Q: What refractive index has been measured for CaSO4(H2O)2 (gypsum, average over directions)?
A: 1.525.